Experimental results

[measured] LiNbO3 (along c, 298 K): static permittivity = 28
[measured] SiO2 (high purity, at 3.0 GHz, 298 K): static permittivity = 3.8
[measured] LaAlO3 (film, 9.8 nm film grown by ALD on silicon): static permittivity = 13
[measured] SiO2 (amorphous, silica glass, at 1 MHz, 298 K): static permittivity = 3.8
[measured] BaFeF4 (at 100 MHz, along a, 298 K): static permittivity = 11
[measured] Ba60Mg20Ta34W3Ti3O180 (ceramic, sintered at 1550 C): static permittivity = 20
[measured] H2O (polycrystal, ice, low-frequency limit, from Curie-Weiss fit; parallel-oriented crystals, in the basal plane, 273 K): static permittivity = 91
[measured] LiNbO3 (36° Y-cut longitudinal-mode transducer plate, along normal to 36° Y cut): static permittivity = 39
[measured] CsI (Pm-3m, CsCl type): static permittivity = 6.6
[measured] LiTaO3 (R3c, unclamped, along c): static permittivity = 44
[measured] Al2O3 (ceramic, 99.5% alumina substrate, typical value): static permittivity = 9.8
[measured] TiO2 (rutile, in the basal plane, 298 K): static permittivity = 86